Ar is an insulator with a band gap of around 14.2 eV.

What is the band gap of AuAl2? It has none, as it is a metal.